Measured properties

K5As4 (298 K) was studied experimentally, and its formation enthalpy equals -452.7 kJ/mol.
KI (Fm-3m, B1, 298 K) was studied experimentally, and its formation enthalpy equals -327.9 kJ/mol.